Measured properties

Task: give the experimental result for C (Fd-3m, diamond, along [001]).
Answer: Young's modulus 1050 GPa